| formula | microindentation hardness [GPa], measured |
|---|---|
| Nb2O5 | 7 |
| C (diamond) | 115 |